Laboratory data

Researchers measured InP (F-43m, zincblende) and found that its linear thermal expansion coefficient is 4.3 10⁻⁶/K.
When Rh (373 K) is measured, the linear thermal expansion coefficient is 8.5 10⁻⁶/K.
Researchers measured Er (along a, 500 K) and found that its linear thermal expansion coefficient is 6.4 10⁻⁶/K.
Researchers measured SmBaCo2O5 (layered double perovskite, oxygen content 5+delta) and found that its linear thermal expansion coefficient is 20 10⁻⁶/K.